{"formula": "Al (polycrystal, approximate mean value)", "source": "lab-measured", "linear thermal expansion coefficient [10⁻⁶/K]": 25}
{"formula": "Na (273 to 323 K)", "source": "lab-measured", "linear thermal expansion coefficient [10⁻⁶/K]": 72}